CaB4O7 (crystalline, 298 K) by measurement -> standard entropy 32.2 cal/(mol K)
Sb2O3 (orthorhombic, 298 K) by measurement -> standard entropy 32.12 cal/(mol K)
NbFe2 (298 K) by measurement -> standard entropy 24 cal/(mol K)
TmCl3(H2O)6 (298 K) by measurement -> standard entropy 95.5 cal/(mol K)
Ir (298 K) by measurement -> standard entropy 8.7 cal/(mol K)
PbCO3 (298 K) by measurement -> standard entropy 31.3 cal/(mol K)
Sb4O6 (II, cubic, 298 K) by measurement -> standard entropy 52.8 cal/(mol K)
U4O9 (298 K) by measurement -> standard entropy 80.3 cal/(mol K)
Gd (P63/mmc, hcp) by measurement -> standard entropy 15.77 cal/(mol K)
GeSe (298 K) by measurement -> standard entropy 18.9 cal/(mol K)
NbCl5 (monoclinic, 298 K) by measurement -> standard entropy 54 cal/(mol K)
Mn(OH)2 (amorphous, precipitated, 298.15 K) by measurement -> standard entropy 23.7 cal/(mol K)